formula	superconducting temperature (measured) [K]
GaSb (annealed, metallic superconducting form)	4.24
Nb3Al (Pm-3n, film, A15)	16.7
Mo2C (L3' type)	2.8
YbGa1.18Si0.82 (P6/mmm, polycrystal, AlB2 type, onset, 90% of resistivity at 3 K, zero field)	2.32
Pt0.3Ta0.7 (P42/mnm, sigma)	1
(PbSe)1.14(NbSe2)2 (misfit layer, bilayer NbSe2, 2H stacking)	3.64
Nb0.75Hf0.25 (β (bcc), cold worked 99.8%)	9.6
TaNb2HfZrTi (Im-3m, polycrystal, bcc)	7.82